[measured] Pb0.5In0.5 (approximate value, 273 K): thermal conductivity = 20.2 W/(m K)
[measured] CdGeAs2 (298 K): thermal conductivity = 4.9 W/(m K)
[measured] SnO2 (ceramic, 98% SnO2, bulk density 6.62 g/cm3, 422 K): thermal conductivity = 22 W/(m K)
[measured] Li (298 K): thermal conductivity = 76.8 W/(m K)
[measured] Cu (fcc): thermal conductivity = 384 W/(m K)
[measured] Al (smoothed by polynomial fit in temperature, 298 K): thermal conductivity = 237.79 W/(m K)
[measured] Ge (from smoothed fit to data, 1000 K): thermal conductivity = 18.636 W/(m K)
[measured] Ga2Se3 (298 K): thermal conductivity = 0.5 W/(m K)